Measured properties

formula, source, microindentation hardness [kgf/mm²]
"GeTe (polycrystal, 50 g load, annealed and quenched, extrapolated to stoichiometric composition, 298 K)", experimental, 118
ThSi (orthorhombic), experimental, 696
Cr3C2 (50 gf load), experimental, 1300
"ZnO (zincite, natural mineral, mean value)", experimental, 234